{"formula": "KBr (at 1367.28 nm, 295 K)", "source": "experimental", "refractive index": 1.5406}
{"formula": "Sb2S2O (C2/m, at 589 nm, kermesite, middle principal value)", "source": "experimental", "refractive index": 2.74}
{"formula": "Ca2Al4Si12O32(H2O)10 (P21/m, at 589 nm, goosecreekite, least principal value)", "source": "experimental", "refractive index": 1.495}
{"formula": "Tl2Co(SeO4)2(H2O)6 (at 589 nm, greatest principal value)", "source": "experimental", "refractive index": 1.659}
{"formula": "HfO2 (film, sputtered and thermally oxidised)", "source": "experimental", "refractive index": 1.9}
{"formula": "NaAlSiO4 (at 589 nm, carnegieite, least principal value)", "source": "experimental", "refractive index": 1.509}
{"formula": "MgHPO4(H2O)3 (at 589 nm, newberyite, middle principal value)", "source": "experimental", "refractive index": 1.518}
{"formula": "AlN (at 1550 nm, 300 K)", "source": "experimental", "refractive index": 2.11}
{"formula": "CsBr (at 488 nm)", "source": "experimental", "refractive index": 1.712}
{"formula": "K2CuCl4(H2O)2 (at 589 nm, mitscherlichite)", "source": "experimental", "refractive index": 1.638}
{"formula": "Al2O3 (amorphous, film, plasma ALD at room temperature, largely amorphous, about 8 at.% C and 3 at.% N impurities)", "source": "experimental", "refractive index": 1.64}
{"formula": "PbSO4 (Pnma, at 589 nm, anglesite, greatest principal value)", "source": "experimental", "refractive index": 1.894}
{"formula": "Al(OH)3 (P-3m1, at 589 nm, bayerite, average index)", "source": "experimental", "refractive index": 1.583}
{"formula": "AlP (F-43m, sphalerite, far infrared, below TO phonon (static), 298 K)", "source": "experimental", "refractive index": 3.1}
{"formula": "CaFeSi2O6 (C2/c, at 589 nm, hedenbergite, middle principal value)", "source": "experimental", "refractive index": 1.735}
{"formula": "SiO2 (amorphous, film, at 632.8 nm)", "source": "experimental", "refractive index": 1.455}